Laboratory data

By experiment, one obtains for BaTiO3 (4mm, constant stress, along a) a static permittivity of 2920. By experiment, one obtains for CsBr (Pm-3m, CsCl type) a static permittivity of 6.67. By experiment, one obtains for MgCo3Nb2O9 (ceramic, corundum-type, at microwave frequencies) a static permittivity of 15.2. Measurements on BN (P63/mmc, hexagonal, in the basal plane) yield a static permittivity of 7.04. Measurements on BaTiO3 (ceramic, poled ceramic) yield a static permittivity of 1700. By experiment, one obtains for Sr3ZnNb2O9 (perovskite) a static permittivity of 41. Measurements on TiO2 (I41/amd, film, anatase, approximate, ALD film on Si or Pt) yield a static permittivity of 36. Measurements on Sr2CrNbO6 (ceramic, microwave) yield a static permittivity of 35. By experiment, one obtains for TiO2 (P42/mnm, rutile, long-wave electrical value, along c) a static permittivity of 173. By experiment, one obtains for HfSe2 (in the basal plane) a static permittivity of 38.2. By experiment, one obtains for BN (at 1-30 GHz) a static permittivity of 5. Measurements on S (sublimed, 100 Hz to 1 kHz, 298 K) yield a static permittivity of 3.69.